The band gap is 1.48 eV for cadmium telluride (CdTe), 1.52 eV for tritellurium dichloride (Te3Cl2), 1.1 eV for digallium tritelluride (Ga2Te3) and 0 eV for Pt3Th7.